## Ca2Fe1.33Mn0.67O5 (Gy-type)
Lab-measured results
magnetic order: antiferromagnetic

## FeB (orthorhombic)
Lab-measured results
magnetic order: ferromagnetic

## DyCoSn
Lab-measured results
magnetic order: antiferromagnetic

## Pt3Cr
Lab-measured results
magnetic order: ferrimagnetic

## Eu (bcc, helical, incommensurate with lattice)
Lab-measured results
magnetic order: antiferromagnetic

## MnSe (β, 2D thin layers)
Lab-measured results
magnetic order: ferromagnetic

## Eu1.0Tm2.0Fe5O12 (Ia-3d, film, garnet)
Lab-measured results
magnetic order: ferrimagnetic

## ErRh4B4 (moments in basal plane)
Lab-measured results
magnetic order: ferromagnetic

## Pr0.7Ca0.2Sr0.1MnO3 (powder)
Lab-measured results
magnetic order: ferromagnetic

## (Bi0.29Sb0.71)1.89V0.11Te3 (film, V-doped thin film, at 25 mK)
Lab-measured results
magnetic order: ferromagnetic

## CoPt (ordered alloy)
Lab-measured results
magnetic order: ferromagnetic

## Cr2Se3 (α)
Lab-measured results
magnetic order: antiferromagnetic

## Tb (P63/mmc, hcp, helical antiferromagnetic between 220 and 230 K)
Lab-measured results
magnetic order: ferromagnetic

## Tb (low temperature)
Lab-measured results
magnetic order: ferromagnetic

## Ho (low-temperature phase)
Lab-measured results
magnetic order: ferromagnetic

## Fe4N (fcc)
Lab-measured results
magnetic order: ferromagnetic

## LaCoO3 (film, tensile-strained epitaxial film on LSAT(110))
Lab-measured results
magnetic order: ferrimagnetic

## MnSiN2 (cation-ordered)
Lab-measured results
magnetic order: antiferromagnetic

## MnFe2O4 (spinel)
Lab-measured results
magnetic order: ferrimagnetic

## CdCr2O4 (Fd-3m, spinel)
Lab-measured results
magnetic order: antiferromagnetic

## Ni3Al (weak itinerant ferromagnet)
Lab-measured results
magnetic order: ferromagnetic

## TmNiC2
Lab-measured results
magnetic order: antiferromagnetic

## NiBr2
Lab-measured results
magnetic order: antiferromagnetic

## Ni0.94Cr0.06 (polycrystal)
Lab-measured results
magnetic order: ferromagnetic

## PuPt3
Lab-measured results
magnetic order: antiferromagnetic

## Mn3Ge (tetragonal, Al3Ti type)
Lab-measured results
magnetic order: ferrimagnetic

## Fe2O3 (uniaxial, polymorph with the Morin transition)
Lab-measured results
magnetic order: antiferromagnetic

## YMn2O5
Lab-measured results
magnetic order: antiferromagnetic

## YVO3 (orthorhombic perovskite)
Lab-measured results
magnetic order: antiferromagnetic

## Eu2Mo2O7 (Fd-3m, pyrochlore)
Lab-measured results
magnetic order: ferromagnetic

## Mn (non-collinear)
Lab-measured results
magnetic order: antiferromagnetic

## K2CuF4 (orthorhombic distorted K2NiF4 type)
Lab-measured results
magnetic order: ferromagnetic